Laboratory data

[measured] Ga2O3 (β, donor, for Ge): defect level below the conduction band = 17.5 meV
[measured] ZnO (donor, approximate value, for H): defect level below the conduction band = 50 meV
[measured] GaN (film, deep level, heavily Mg-doped, for Mg_Ga-V_N complex, 5 K): defect level below the conduction band = 600 meV
[measured] CuInSe2 (I-42d, chalcopyrite, donor, for In on Cu antisite): defect level below the conduction band = 20 meV
[measured] GaP (donor, P site, for O): defect level below the conduction band = 898 meV
[measured] GaAs (donor, for S): defect level below the conduction band = 6 meV
[measured] GaAs (shallow donor, As site, 1s ground state, for S): defect level below the conduction band = 5.87 meV
[measured] GaAs (F-43m, zincblende, donor, typical activation energy, for Si, 300 K): defect level below the conduction band = 6 meV
[measured] SiC (6H, h site, thermal activation energy, tentative assignment, for Z1/Z2 center, 150 to 320 K): defect level below the conduction band = 620 meV
[measured] Si (donor, ground 1s(A1) state, for P): defect level below the conduction band = 45.5 meV
[measured] Si (double donor, second level, annealed 0.75 h, 1e14 cm-3 thermal donors, for oxygen thermal donor): defect level below the conduction band = 130 meV
[measured] ZnO (donor, Zn site, approximate, for Ga): defect level below the conduction band = 50 meV
[measured] Al0.22Ga0.78As (film, apparent thermal emission activation energy, undoped MOVPE layer, for EL2): defect level below the conduction band = 820 meV
[measured] SiC (P63mc, 6H, donor, hexagonal carbon site, for N): defect level below the conduction band = 81 meV
[measured] SiC (P63mc, 6H, acceptor, h site, for V): defect level below the conduction band = 865 meV
[measured] SiC (P63mc, 4H, donor, hexagonal site, N_D 3.8e18 cm-3, for N): defect level below the conduction band = 53 meV
[measured] Si (double donor, S+ charge state (S+/S2+), substitutional, for S): defect level below the conduction band = 614 meV
[measured] GaN (wurtzite, neutral donor binding energy, for Si, 4.2 K): defect level below the conduction band = 29.5 meV
[measured] SiC (F-43m, 3C, donor, neutral, for N): defect level below the conduction band = 54 meV
[measured] ZnO (donor, interstitial, tentative assignment, for H): defect level below the conduction band = 37 meV
[measured] SiC (P63mc, 6H, donor, quasi-cubic k2 C site, for N): defect level below the conduction band = 142.4 meV
[measured] Si (double donor, +/2+, for thermal donor I): defect level below the conduction band = 118 meV
[measured] Al0.7Ga0.3N (donor, group-III site, activation energy corrected for compensation, for Si): defect level below the conduction band = 55 meV
[measured] GaN (donor, N site; measured 1s-2p spacing plus calculated 2p binding energy, for O): defect level below the conduction band = 33.5 meV